formula, source, density [g/cm³]
Cd(CN)2 (298 K), experimental, 2.226
Zr3Zn2, experimental, 6.6